composition	saturation moment per atom (measured) [μB]
RuSr2Y1.5Ce0.5Cu2O10 (Ru-1222, extrapolated to infinite field (1/H = 0), 5 K)	0.0441
YCu3Mn4O12	0.47
CeCo12B6 (R-3m, at 2 T, 4 K)	0.284
Y2PrFe5O12 (Ia-3d, garnet, low temperature)	0.275
Fe3O4 (magnetite)	0.6
CuCr2Te3I (at 10 kOe, 4 K)	0.586
PuAs (Fm-3m, NaCl type, extrapolated to 0 K)	0.175
LaCeFe14B (at 9 T, 5 K)	1.81
NdFe12B6 (R-3m, SrNi12B6 type, metastable hexagonal phase)	1.04
Ni (Fm-3m, fcc, 0 K)	0.615
MnFe2O4	0.71
ErCo12B6 (at 2 T, 4 K)	0.186
Tm (net moment of antiphase-domain structure below Tc, along c)	1
Sr2IrO4 (I41/acd, polycrystal, weak ferromagnet, value at 70 kOe, 5 K)	0.0071
Y3Fe5O12 (Ia-3d, garnet)	0.251
UCoGe	0.017